Measured properties

[measured] SiO2 (amorphous, for Ga): activation energy of diffusion = 4.17 eV
[measured] Ni(OH)2 (powder, tritium tracer, lattice diffusion, for H, 323 to 447 K): activation energy of diffusion = 1.0017 eV
[measured] Hf (β, for C): activation energy of diffusion = 1.7346 eV
[measured] Au (for Ni, 1153 to 1210 K): activation energy of diffusion = 2 eV
[measured] Fe (Im-3m, α, fit to two combined data sets, for H): activation energy of diffusion = 0.044 eV
[measured] Ge (apparent diffusivity, dissociative mechanism, for Au): activation energy of diffusion = 2.5 eV
[measured] SiO2 (amorphous, first of two entries, for Au): activation energy of diffusion = 0.8 eV
[measured] Si0.6Ge0.4 (film, Si/Ge interdiffusion, strained SiGe/Si superlattice, for Ge): activation energy of diffusion = 4.8 eV
[measured] Si (neutral-vacancy component only, for P): activation energy of diffusion = 3.66 eV
[measured] Si (intrinsic, neutral-vacancy term, for Ga): activation energy of diffusion = 3.39 eV
[measured] Si (for W, 1126 to 1576 K): activation energy of diffusion = 2.2 eV
[measured] As33S67 (amorphous, film, thermal dissolution of Ag layer, in the dark, for Ag, 363 to 423 K): activation energy of diffusion = 1.41 eV
[measured] SrO (possibly off-stoichiometric, for Sr): activation energy of diffusion = 2 eV
[measured] Si (neutral-vacancy component, for P): activation energy of diffusion = 3.66 eV
[measured] AgI (α, from 145 C to about 50 C below melting, for I): activation energy of diffusion = 0.7025 eV
[measured] Bi2Te3 (imperfect crystals, for Sn, along c, 533 to 773 K): activation energy of diffusion = 0.5 eV
[measured] NbH0.78 (β, bco metal lattice, for H, 225 to 300 K): activation energy of diffusion = 0.22 eV
[measured] Si (for He, 1233 to 1473 K): activation energy of diffusion = 1.26 eV
[measured] ZnO (chemical interdiffusion, annealed in Zn vapor, for Zn, 1053 to 1373 K): activation energy of diffusion = 1.7 eV
[measured] Th (α, for O, 1273 to 1473 K): activation energy of diffusion = 2.1248 eV
[measured] NaCl (for Sr): activation energy of diffusion = 0.925 eV
[measured] Cu (Fm-3m, fcc, for Cu): activation energy of diffusion = 2.0729 eV
[measured] NaCl (heavily Ca-doped, mainly vacancy-pair diffusion, single-exponential fit, for Cl): activation energy of diffusion = 2.5 eV
[measured] Mg2SiO4 (olivine, for Si, 1573 to 1973 K): activation energy of diffusion = 3.94 eV
[measured] Ge (intrinsic diffusion, for P, 873 to 1193 K): activation energy of diffusion = 2.85 eV
[measured] H2O (ice, self-diffusion, for H2O): activation energy of diffusion = 0.68 eV
[measured] Ge (slow component, for Cu, 873 to 973 K): activation energy of diffusion = 0.99 eV
[measured] Ag (Fm-3m, fcc, self-diffusion, for Ag): activation energy of diffusion = 1.9 eV
[measured] Co2TiO4 (spinel, for Co, 1273 to 1473 K): activation energy of diffusion = 4.12 eV
[measured] GaSb (for Te): activation energy of diffusion = 1.2 eV
[measured] Zr (P63/mmc, α, 0-29 at.% O, for O, 673 to 973 K): activation energy of diffusion = 1.72 eV
[measured] ZnO (deuterium from plasma exposure, simple depth estimate, error 0.12 eV, for D, 373 to 573 K): activation energy of diffusion = 0.17 eV